{"formula": "SiO2 (alpha-quartz, adiabatic, 298 K)", "source": "lab-measured", "bulk modulus [GPa]": 38}
{"formula": "RbH (8-coordinate, high-pressure phase)", "source": "lab-measured", "bulk modulus [GPa]": 18}
{"formula": "Fe2SiO4 (Fd-3m, ringwoodite (spinel), anhydrous, from compression, K' fixed at 4.8)", "source": "lab-measured", "bulk modulus [GPa]": 207}
{"formula": "UGa3", "source": "lab-measured", "bulk modulus [GPa]": 99}
{"formula": "SnO", "source": "lab-measured", "bulk modulus [GPa]": 35}
{"formula": "Mg2SiO4 (Fd-3m, ringwoodite, isothermal, converted from adiabatic)", "source": "lab-measured", "bulk modulus [GPa]": 183}
{"formula": "KI", "source": "lab-measured", "bulk modulus [GPa]": 12}
{"formula": "Cu0.9897Ge0.0103", "source": "lab-measured", "bulk modulus [GPa]": 136}
{"formula": "MnF2 (P42/mnm, rutile, from measured elastic constants, 293 K)", "source": "lab-measured", "bulk modulus [GPa]": 88}
{"formula": "Ge (from single-crystal stiffnesses, 173 K)", "source": "lab-measured", "bulk modulus [GPa]": 76}
{"formula": "Ca3Al2(SiO4)3 (Ia-3d, grossular garnet, isothermal, from adiabatic modulus, 300 K)", "source": "lab-measured", "bulk modulus [GPa]": 167}
{"formula": "Si3N4 (ceramic, β, isotropic polycrystal)", "source": "lab-measured", "bulk modulus [GPa]": 215}
{"formula": "NaI (polycrystal, cubic, polycrystal average from single-crystal data, 293 K)", "source": "lab-measured", "bulk modulus [GPa]": 15}
{"formula": "NaI (from measured single-crystal elastic constants, 298 K)", "source": "lab-measured", "bulk modulus [GPa]": 15}
{"formula": "H2O (hexagonal ice, adiabatic, from single-crystal constants, 257 K)", "source": "lab-measured", "bulk modulus [GPa]": 8.2}
{"formula": "CoSO4(H2O)7 (Reuss value from measured single-crystal elastic constants, 298 K)", "source": "lab-measured", "bulk modulus [GPa]": 23}